{"formula": "K (Im-3m, bcc)", "source": "experimental", "cohesive energy [kJ/mol]": 89}
{"formula": "Ge (enthalpy of atomization at 25 C, 298 K)", "source": "experimental", "cohesive energy [kJ/mol]": 376}
{"formula": "Na (sublimation enthalpy)", "source": "experimental", "cohesive energy [kJ/mol]": 107.8}
{"formula": "Be (heat of atomization at 298 K, 298 K)", "source": "experimental", "cohesive energy [kJ/mol]": 321}
{"formula": "Na2Cr2O7 (enthalpy of atomisation at 298 K, 298 K)", "source": "experimental", "cohesive energy [kJ/mol]": 4730.6}
{"formula": "Li (enthalpy of atomisation)", "source": "experimental", "cohesive energy [kJ/mol]": 162}
{"formula": "Sc (enthalpy of atomisation at 298 K, 298 K)", "source": "experimental", "cohesive energy [kJ/mol]": 377.8}
{"formula": "Tl (standard atomisation enthalpy)", "source": "experimental", "cohesive energy [kJ/mol]": 186}
{"formula": "Bi (enthalpy of atomization at 298 K, 298 K)", "source": "experimental", "cohesive energy [kJ/mol]": 207.1}
{"formula": "Sc (sublimation enthalpy to monatomic gas at 298 K, 298 K)", "source": "experimental", "cohesive energy [kJ/mol]": 379.1}
{"formula": "Tm (standard enthalpy of atomisation)", "source": "experimental", "cohesive energy [kJ/mol]": 247}
{"formula": "Tl (P63/mmc, hcp, atomisation energy)", "source": "experimental", "cohesive energy [kJ/mol]": 182}
{"formula": "Pt (atomisation enthalpy at 298.15 K, 298 K)", "source": "experimental", "cohesive energy [kJ/mol]": 565.3}
{"formula": "Sb", "source": "experimental", "cohesive energy [kJ/mol]": 264.6}
{"formula": "Sn (Fd-3m, grey tin, diamond, standard enthalpy of atomisation)", "source": "experimental", "cohesive energy [kJ/mol]": 303.5}
{"formula": "Gd (P63/mmc, hcp, sublimation enthalpy at 298 K, 298 K)", "source": "experimental", "cohesive energy [kJ/mol]": 397.5}